{"formula": "H2S", "source": "experimental", "heat of fusion [kJ/mol]": 2.376}
{"formula": "MoO3 (orthorhombic)", "source": "experimental", "heat of fusion [kJ/mol]": 48.5}
{"formula": "Al (Fm-3m, fcc)", "source": "experimental", "heat of fusion [kJ/mol]": 10.75}
{"formula": "Am", "source": "experimental", "heat of fusion [kJ/mol]": 14.39}